{"formula": "GdN", "source": "lab-measured", "density [g/cm³]": 9.103}
{"formula": "NaF", "source": "lab-measured", "density [g/cm³]": 2.76}
{"formula": "Ba2Fe(CN)6(H2O)6 (monoclinic)", "source": "lab-measured", "density [g/cm³]": 2.666}
{"formula": "SiO2 (P63/mmc, high (β) tridymite, high-temperature form)", "source": "lab-measured", "density [g/cm³]": 2.22}
{"formula": "Si (lightly doped, 300 K)", "source": "lab-measured", "density [g/cm³]": 2.33}
{"formula": "LuN", "source": "lab-measured", "density [g/cm³]": 11.52}
{"formula": "Al5SiO9.5 (Pbam, mullite, 298 K)", "source": "lab-measured", "density [g/cm³]": 3.11}
{"formula": "SiO2 (amorphous)", "source": "lab-measured", "density [g/cm³]": 2.204}
{"formula": "SiO2 (quartz, printed as relative density)", "source": "lab-measured", "density [g/cm³]": 2.65}
{"formula": "Mo13Ge23 (P-4n2, modified TiSi2 type)", "source": "lab-measured", "density [g/cm³]": 8.56}
{"formula": "TiBr4 (cubic, 298 K)", "source": "lab-measured", "density [g/cm³]": 3.37}
{"formula": "Ba2Mg2Fe12O22 (Y-type hexaferrite, X-ray density)", "source": "lab-measured", "density [g/cm³]": 5.14}
{"formula": "VN (fcc, from lattice parameter)", "source": "lab-measured", "density [g/cm³]": 6.18}
{"formula": "CaSiO3 (wollastonite, triclinic)", "source": "lab-measured", "density [g/cm³]": 2.9}
{"formula": "Cu (polycrystal, electrodeposited from cyanide bath, no addition agents)", "source": "lab-measured", "density [g/cm³]": 8.913}
{"formula": "Y2O3", "source": "lab-measured", "density [g/cm³]": 4.95}
{"formula": "NaAlSiO4 (lo-carnegieite, 294 K)", "source": "lab-measured", "density [g/cm³]": 2.513}
{"formula": "Sn (α, gray)", "source": "lab-measured", "density [g/cm³]": 5.75}
{"formula": "RhSbS (pyrite-type derivative, ordered, 298 K)", "source": "lab-measured", "density [g/cm³]": 7.79}
{"formula": "CoU2F12(H2O)4 (triclinic)", "source": "lab-measured", "density [g/cm³]": 4.56}
{"formula": "Cu2CdSnSe4 (tetragonal, experimental)", "source": "lab-measured", "density [g/cm³]": 5.75}
{"formula": "CaF2 (fluorite, approximate specific gravity)", "source": "lab-measured", "density [g/cm³]": 3.2}
{"formula": "Al2O3 (ceramic, sintered grade, density 3.9 g/cm3)", "source": "lab-measured", "density [g/cm³]": 3.9}
{"formula": "BaCe(CO3)2F (huanghoite, natural mineral, mixed rare earths)", "source": "lab-measured", "density [g/cm³]": 4.51}